Task: give the experimental result for Mg2SiO4 (olivine, lattice (phonon) part, 1673 K).
Answer: thermal conductivity 1.59 W/(m K)